MgO (Fm-3m, rock salt, Hill average from single-crystal constants, elastic, 293 K) by measurement -> Debye temperature 941.3 K
SnSe (Pnma, orthorhombic, 80 K) by measurement -> Debye temperature 210 K
Mo (elastic, 0 K) by measurement -> Debye temperature 474 K
Tl (low-temperature limit, calorimetric, 0 K) by measurement -> Debye temperature 79 K
V (from data between half the Debye temperature and the Debye temperature, calorimetric) by measurement -> Debye temperature 390 K
Pb (Debye fit where heat capacity is half the Dulong-Petit value, calorimetric) by measurement -> Debye temperature 88 K
PrOs4As12 (skutterudite, from fit above 10 K, calorimetric) by measurement -> Debye temperature 260 K
Ga (from data between one third of the Debye temperature and the Debye temperature, resistivity) by measurement -> Debye temperature 215 K
Hf (low-temperature limit, approximate) by measurement -> Debye temperature 252 K
Y3Fe5O12 (Ia-3d, garnet, from room-temperature elastic constants, elastic, 293 K) by measurement -> Debye temperature 567 K
Fe (at T about half the Debye temperature, calorimetric) by measurement -> Debye temperature 460 K
Ag (mean value fitted over the temperature range, calorimetric, 35 to 873 K) by measurement -> Debye temperature 215 K
AgBr (measured at about half the Debye temperature) by measurement -> Debye temperature 140 K
Fe (α) by measurement -> Debye temperature 462 K
Mg (Debye fit to heat capacity where Cv is about half the Dulong-Petit value, calorimetric) by measurement -> Debye temperature 318 K
BaF2 (Fm-3m, CaF2 type, elastic) by measurement -> Debye temperature 282 K
In by measurement -> Debye temperature 140 K
NaCl (Fm-3m, NaCl type, from low-temperature heat capacity, calorimetric) by measurement -> Debye temperature 321 K
TiO (cubic) by measurement -> Debye temperature 612 K
Sc (α, calorimetric, 0 K) by measurement -> Debye temperature 345.3 K
Ir (cubic) by measurement -> Debye temperature 420 K
Sc (low-temperature limit, calorimetric) by measurement -> Debye temperature 360 K
Cu (from low-temperature elastic data, elastic) by measurement -> Debye temperature 344 K
Gd (α, at 0 K, calorimetric) by measurement -> Debye temperature 169 K
Al (high-temperature value, from about a third of theta to theta, resistivity) by measurement -> Debye temperature 395 K
C24Cs (calorimetric) by measurement -> Debye temperature 284 K
Cu (fit to entire heat capacity curve, calorimetric) by measurement -> Debye temperature 315 K
YBa2Cu3O7 (superconducting crystal with Tc 89 K, calorimetric) by measurement -> Debye temperature 392 K
Y3Ni13B2 (calorimetric) by measurement -> Debye temperature 374 K
LiF (limit at 0 K, elastic) by measurement -> Debye temperature 734.3 K
Ag (from elastic data at 290 K, elastic, 290 K) by measurement -> Debye temperature 212 K
Al (from room-temperature elastic constants, elastic, 298 K) by measurement -> Debye temperature 402 K